| Material | Eg (eV) |
|---|---|
| Pb3Nb2O8 | 2.72 |
| PbO (tetragonal) | 1.9 |